Experimental results

formula	refractive index (measured)
Be3Al2Si6O18 (at 589 nm, beryl, emerald, in the basal plane)	1.578
ZrO2 (film)	2
Nd2(MoO4)3 (at 589 nm, tetragonal, single value listed)	2.005
Ca3Si3.5Be2.5O11(OH)3 (P-421m, at 589 nm, hydroxylgugiaite, along c)	1.632
Ca3SiO5 (at 589 nm, alite, least principal value)	1.718
RbFe3(SO4)2(OH)6 (at 589 nm, least principal value)	1.72
Mg9(SiO4)4F2 (P21/c, at 589 nm, clinohumite, greatest principal value)	1.636
Ca3Al2(SiO4)3 (at 589 nm, garnet (grossularite))	1.74